Q: What activation energy of diffusion has been measured for Pb0.88Sn0.12 (for Ag)?
A: 0.57 eV.

Task: give the experimental result for NbH0.70 (α', for H).
Answer: activation energy of diffusion 0.16 eV